compound	band gap (experimental) [eV]
B (thermal gap from intrinsic conduction, resistance versus temperature)	1.44